Measured properties

When Lu (4s1/2, for Lu) is measured, the core-level binding energy is 507 eV.

Researchers measured Ag (3p1/2, for Ag) and found that its core-level binding energy is 604.1 eV.